Values from experiment

- FeBi4S7 (monoclinic): unit cell (lab-measured) a = 12.72 Å, b = 3.96 Å, c = 11.8 Å
- La4Ni3O10 (Ruddlesden-Popper type): unit cell (lab-measured) a = 5.41 Å, b = 28.03 Å, c = 5.44 Å